composition	magnetic order (experimental)
La0.64Pb0.36MnO3 (orthorhombic)	ferromagnetic
Y0.15Ca0.85MnO3	antiferromagnetic